Experimental results

S (amorphous, listed as specific gravity) | experimental | density 2.046 g/cm³
Li2BeSiO4 (Pc, liberite, measured specific gravity) | experimental | density 2.69 g/cm³
Mg (99.8% purity, 293 K) | experimental | density 1.74 g/cm³
CaBPO5 (hexagonal) | experimental | density 3.106 g/cm³
Ga (orthorhombic) | experimental | density 5.91 g/cm³
NiSi2 | experimental | density 4.93 g/cm³
Na3B6PO13 (orthorhombic) | experimental | density 2.42 g/cm³
Pb3Te(Zn2Ge)Ge2O14 (trigonal, calculated from X-ray cell) | experimental | density 6.815 g/cm³
SiC (β, cubic, theoretical density) | experimental | density 3.21 g/cm³
Sr(IO3)2 | experimental | density 5.04 g/cm³
AuCl | experimental | density 7.57 g/cm³
Mg (99.8% purity, given as specific gravity, 293 K) | experimental | density 1.74 g/cm³
BaS (printed as specific gravity, 288 K) | experimental | density 4.25 g/cm³
Ni3S4 | experimental | density 4.7 g/cm³
Y2SiO5 (laser host, lightly Yb-doped) | experimental | density 4.44 g/cm³
Se (one of several solid forms) | experimental | density 4.79 g/cm³
Mn5Si3 (hexagonal, theoretical density) | experimental | density 6.02 g/cm³
Sb2AsS2 (pääkkönenite, X-ray density) | experimental | density 5.21 g/cm³
Ti2AlN (hexagonal H phase, calculated from lattice parameters, 298 K) | experimental | density 4.31 g/cm³
CoF3(H2O)3.5 | experimental | density 2.31 g/cm³
Ba(OH)2(H2O) (powder, relative density) | experimental | density 3.743 g/cm³
PuRu (Pm-3m, CsCl type, from X-ray cell) | experimental | density 14.87 g/cm³
Eu (bcc) | experimental | density 5.253 g/cm³
Fe (given as specific gravity, 298 K) | experimental | density 7.9 g/cm³